compound	unit cell (measured)
Rb2Ag2GeSe4 (orthorhombic)	a = 6.59 Å, b = 13.97 Å, c = 22.63 Å